Researchers measured SiO2 (at 1600 nm, quartz, relative to air, in the basal plane, 293 K) and found that its refractive index is 1.527.